Al2SiO4F2 (topaz, second principal axis) | experimental | linear thermal expansion coefficient 4.8 10⁻⁶/K
ZrC (1273 to 2273 K) | experimental | linear thermal expansion coefficient 9 10⁻⁶/K
Y (along a, 293 K) | experimental | linear thermal expansion coefficient 4.6 10⁻⁶/K
TiO2 (tetragonal) | experimental | linear thermal expansion coefficient 9 10⁻⁶/K
LiAlSiO4 (β-eucryptite, 298 K) | experimental | linear thermal expansion coefficient -6 10⁻⁶/K
Ti5Si3 (P63/mcm, D8_8, Mn5Si3 type) | experimental | linear thermal expansion coefficient 11 10⁻⁶/K
BeO (ceramic, 99.5% pure, about 95% dense, 298 to 773 K) | experimental | linear thermal expansion coefficient 7.2 10⁻⁶/K
Y2(MoO4)3 (orthorhombic Sc2(WO4)3 type, along a, 298 to 1073 K) | experimental | linear thermal expansion coefficient -12 10⁻⁶/K
ZnO (1500 K) | experimental | linear thermal expansion coefficient 8 10⁻⁶/K